Laboratory data

## NH4H2PO4 (tetragonal, point group -42m, r63, unclamped)
Experimental results
Pockels coefficient: -8.5 pm/V

## KTa0.65Nb0.35O3 (r33)
Experimental results
Pockels coefficient: 300 pm/V